Laboratory data

## NaF (250 K)
Experimental results
thermal conductivity: 22 W/(m K)

## Nb (293 K)
Experimental results
thermal conductivity: 52 W/(m K)

## Cs (200 K)
Experimental results
thermal conductivity: 37 W/(m K)

## Al (polycrystal, 99.5% purity, sand cast, 373 K)
Experimental results
thermal conductivity: 218 W/(m K)

## CoSb3 (polycrystal, p-type, nanograined, chemically synthesised, hot-pressed at 450 C, 298 K)
Experimental results
thermal conductivity: 1.7 W/(m K)

## SiC
Experimental results
thermal conductivity: 480 W/(m K)

## LaMgAl11O19 (P63/mmc, hexagonal, in the basal plane)
Experimental results
thermal conductivity: 4.58 W/(m K)

## Sn (cast and hammered, 296 K)
Experimental results
thermal conductivity: 62.5 W/(m K)

## Ti (800 K)
Experimental results
thermal conductivity: 19.7 W/(m K)

## Ne (solid, 10 K)
Experimental results
thermal conductivity: 0.8 W/(m K)

## MgF2 (P42/mnm, rutile, along a, 300 K)
Experimental results
thermal conductivity: 30 W/(m K)

## Fe (298 K)
Experimental results
thermal conductivity: 80.52 W/(m K)

## Th
Experimental results
thermal conductivity: 49.2 W/(m K)

## Cu
Experimental results
thermal conductivity: 364 W/(m K)

## SiO2 (quartz, in the basal plane, 400 K)
Experimental results
thermal conductivity: 4.7 W/(m K)

## Ru (polycrystal, 200 K)
Experimental results
thermal conductivity: 118 W/(m K)

## Ag
Experimental results
thermal conductivity: 459.4 W/(m K)

## ThB6 (cubic)
Experimental results
thermal conductivity: 45 W/(m K)

## Mg (673 K)
Experimental results
thermal conductivity: 147.9 W/(m K)

## Sb (solid at the melting point, 904 K)
Experimental results
thermal conductivity: 17 W/(m K)

## Ti (298 K)
Experimental results
thermal conductivity: 21.95 W/(m K)

## SiC (ceramic, 293 to 693 K)
Experimental results
thermal conductivity: 42 W/(m K)

## GdVO4 (doped with 1% Nd, in the basal plane)
Experimental results
thermal conductivity: 9.6 W/(m K)

## TiO2 (ceramic, 0% porosity, 1073 K)
Experimental results
thermal conductivity: 3.3 W/(m K)

## HgSe (2.1e+17 carriers per cm³, n-type, carriers at 4.2 K, 300 K)
Experimental results
thermal conductivity: 1.7 W/(m K)

## Ni0.78Cr0.22 (473 K)
Experimental results
thermal conductivity: 15.584 W/(m K)

## Ni (Fm-3m, fcc, 293 K)
Experimental results
thermal conductivity: 92 W/(m K)

## CoSi2 (ceramic, 350 K)
Experimental results
thermal conductivity: 51 W/(m K)

## AlN (ceramic, sintered with 4.2% yttria additive)
Experimental results
thermal conductivity: 160 W/(m K)

## Pt (298 K)
Experimental results
thermal conductivity: 71.5 W/(m K)

## Ga (orthorhombic, along c, 293 K)
Experimental results
thermal conductivity: 40.8 W/(m K)

## Zn (673 K)
Experimental results
thermal conductivity: 94.2 W/(m K)